In the laboratory, Ag (at 196 nm, bulk sample) shows a refractive index of 1.15.
In the laboratory, K3ZrF7 (at 589 nm) shows a refractive index of 1.408.
According to lab measurements, Ca3(VO4)2 (R3c, at 1529.53 nm, II, trigonal, along c, 295 K) has a refractive index of 1.8236.
According to lab measurements, ZnS (zincblende, 300 K) has a refractive index of 2.4.
In the laboratory, KEr(SO4)2(H2O)3.5 (at 589 nm, greatest principal value) shows a refractive index of 1.544.
According to lab measurements, Mg2SiO4 (at 589 nm, forsterite, natural, 0-10 mol% fayalite, middle principal value) has a refractive index of 1.651.
In the laboratory, LiNbO3 (at 643.85 nm, grown from congruent melt, Li/Nb = 0.946, along c, 297.5 K) shows a refractive index of 2.2002.
According to lab measurements, Tl2Ni(SO4)2(H2O)6 (at 589 nm, Tutton's salt, least principal value) has a refractive index of 1.6024.
According to lab measurements, CdTe (film, average over film preparations, for 1.0-30 um range) has a refractive index of 2.69.
According to lab measurements, AgCl (film, at 1000 nm) has a refractive index of 2.02.
In the laboratory, LiIO3 (at 1064 nm, in the basal plane, 293 K) shows a refractive index of 1.86.
According to lab measurements, (NH4)2Co(SO4)2(H2O)6 (at 589 nm, middle principal value) has a refractive index of 1.4953.
According to lab measurements, In2O3 (at 800 nm) has a refractive index of 2.043.
According to lab measurements, Cs2Mn(SO4)2(H2O)6 (P21/c, at 434 nm, Tutton salt, greatest principal value, 298 K) has a refractive index of 1.5129.
In the laboratory, K2MnF5(H2O) (P21/m, at 589 nm, greatest principal value) shows a refractive index of 1.425.
In the laboratory, CaAl2Si2O8 (at 589 nm, anorthite, triclinic, greatest principal value) shows a refractive index of 1.588.
According to lab measurements, (NH4)2Ca(SO4)2(H2O) (at 589 nm, koktaite, middle principal value) has a refractive index of 1.532.
According to lab measurements, Si has a refractive index of 3.435.
According to lab measurements, SrTiO3 (at 530 nm) has a refractive index of 2.446.
In the laboratory, Ca3Si2O7(H2O)3 (at 589 nm, afwillite, greatest principal value) shows a refractive index of 1.634.
According to lab measurements, CdS (below the gap) has a refractive index of 2.3.
In the laboratory, BaTiO3 (at 633 nm, tetragonal, along c) shows a refractive index of 2.33.
In the laboratory, CaSO4(H2O)2 (at 589 nm, gypsum, mean index) shows a refractive index of 1.52.
According to lab measurements, Cs2Pt(NO2)4Cl2 (isomer with Cl trans to NO2, greatest principal value) has a refractive index of 1.796.